Reported measurements

Al (99.5% purity (1350 aluminum)) | experimental | Young's modulus 69 GPa
Fe (annealed, 286 K) | experimental | Young's modulus 203.92 GPa
Au (polycrystal, fcc) | experimental | Young's modulus 79.4 GPa
AlN (ceramic, hot-pressed, 99% dense, 298 K) | experimental | Young's modulus 323 GPa
Mo (298 K) | experimental | Young's modulus 328 GPa
BeO (ceramic, sintered, 3.5% porosity, 873 K) | experimental | Young's modulus 286 GPa
Cu0.707Zn0.293 (polycrystal, cold-drawn 27% reduction, 298 K) | experimental | Young's modulus 107 GPa
Cu (polycrystal, annealed wire) | experimental | Young's modulus 117.68 GPa
Cu (fcc, derived from single-crystal elastic constants, along [111]) | experimental | Young's modulus 191.1 GPa
Mg (polycrystal, drawn) | experimental | Young's modulus 41.8 GPa
Ta (bcc, 1273 K) | experimental | Young's modulus 150 GPa
ThO2 (ceramic) | experimental | Young's modulus 235 GPa
MgAl2O4 | experimental | Young's modulus 271 GPa
Al2O3 (ceramic, hR10, >99% purity) | experimental | Young's modulus 360 GPa
Fe (polycrystal, α) | experimental | Young's modulus 213 GPa
Al23O27N5 (ceramic, γ-AlON) | experimental | Young's modulus 323 GPa
Al (commercially pure, 293 K) | experimental | Young's modulus 69 GPa
MgAl2O4 (Fd-3m, ceramic, spinel, HIP at 1500 C, grain size 2.2 um) | experimental | Young's modulus 285 GPa
SiC (β, chemical vapor infiltrated matrix phase in composite) | experimental | Young's modulus 439.1 GPa
Al0.68Cr0.32N (film, fcc) | experimental | Young's modulus 300 GPa
SiC (ceramic, α) | experimental | Young's modulus 417 GPa
Ni80P20 (amorphous) | experimental | Young's modulus 109 GPa
Cu (polycrystal, electroplated, 422 K) | experimental | Young's modulus 115.2 GPa
Si (derived from measured elastic constants, along [111], 298 K) | experimental | Young's modulus 187 GPa